{"formula": "MnAl", "source": "measured", "magnetic anisotropy constant [MJ/m³]": 1.3}
{"formula": "Nd2YAlFe4O12 (garnet, K1, in 6.4 T field, field dependent, 77 K)", "source": "measured", "magnetic anisotropy constant [MJ/m³]": -0.199}
{"formula": "Ni0.7885Fe0.1993Mo0.0122 (K1, quenched, 298 K)", "source": "measured", "magnetic anisotropy constant [MJ/m³]": -0.00014}
{"formula": "Fe2.99Co0.01O4 (130 K)", "source": "measured", "magnetic anisotropy constant [MJ/m³]": 0.0692}
{"formula": "Ni0.8025Fe0.1602Mo0.0373 (K1, quenched, 298 K)", "source": "measured", "magnetic anisotropy constant [MJ/m³]": 0.00053}
{"formula": "Mn1.01Zn0.21Fe1.78O4 (90 K)", "source": "measured", "magnetic anisotropy constant [MJ/m³]": -0.0152}
{"formula": "Fe0.95Ga0.05", "source": "measured", "magnetic anisotropy constant [MJ/m³]": 0.065}
{"formula": "BaFe12O19 (M-type hexaferrite, uniaxial K1, 298 K)", "source": "measured", "magnetic anisotropy constant [MJ/m³]": 0.33}
{"formula": "Co (P63/mmc, hcp, Ku1, uniaxial, 298 K)", "source": "measured", "magnetic anisotropy constant [MJ/m³]": 0.53}
{"formula": "Mn0.98Fe1.99O4 (K1, 200 K)", "source": "measured", "magnetic anisotropy constant [MJ/m³]": -0.01053}
{"formula": "Co5La (298 K)", "source": "measured", "magnetic anisotropy constant [MJ/m³]": 5.9}
{"formula": "Fe3O4 (298 K)", "source": "measured", "magnetic anisotropy constant [MJ/m³]": -0.0135}
{"formula": "BaFe18O27 (W-type, K1, 293 K)", "source": "measured", "magnetic anisotropy constant [MJ/m³]": 0.3}
{"formula": "FePt (P4/mmm, film, L1_0, (001) film on MgO(001), grown at 230 C, order parameter 0.8)", "source": "measured", "magnetic anisotropy constant [MJ/m³]": 5}
{"formula": "Fe2O3 (γ, disordered spinel, 298 K)", "source": "measured", "magnetic anisotropy constant [MJ/m³]": -0.0046}
{"formula": "Ni", "source": "measured", "magnetic anisotropy constant [MJ/m³]": -0.0055}
{"formula": "Gd0.987Dy0.013 (hexagonal, K1; composition given as 1.3 wt% Dy, 180 K)", "source": "measured", "magnetic anisotropy constant [MJ/m³]": -0.19}
{"formula": "YFe11TiN0.8 (4.2 K)", "source": "measured", "magnetic anisotropy constant [MJ/m³]": 1.3}
{"formula": "MnFe2O4 (Fd-3m, inverse spinel, 298 K)", "source": "measured", "magnetic anisotropy constant [MJ/m³]": -0.003}